Measured properties

Experiment gives Al2Si4O10(OH)2 (pyrophyllite, printed as specific gravity) a density of 2.8 g/cm³.
Experiment gives CoAs2 (orthorhombic) a density of 7.2 g/cm³.
Experiment gives Ca14GaP11 (tetragonal, X-ray density) a density of 2.641 g/cm³.
Experiments find that NaCrSi2O6 (C2/c, ureyite, C-centered clinopyroxene, from unit cell) has a density of 3.592 g/cm³.
Experiments find that Al2SiO4F2 (topaz, rounded specific gravity of mineral) has a density of 3.5 g/cm³.
Experiments find that Ca5(SiO4)2(OH)2 (P21/c, reinhardbraunsite (humite group), P2_1/b, synthetic OH end member) has a density of 2.82 g/cm³.
Experiment gives Ba(Pb0.33Ta0.67)O3 (perovskite-type) a density of 8.108 g/cm³.
Experiments find that MgS (cubic, theoretical density) has a density of 2.68 g/cm³.